Laboratory data

Bi (enthalpy of atomisation at 298 K, 298.15 K) by measurement -> cohesive energy 198.7 kJ/mol
Re (atomisation enthalpy at 298 K, from standard state, 298 K) by measurement -> cohesive energy 774 kJ/mol
Ta (atomization enthalpy of standard state, 298 K) by measurement -> cohesive energy 782 kJ/mol
C (enthalpy of atomization at 298 K, from standard state, 298 K) by measurement -> cohesive energy 716.67 kJ/mol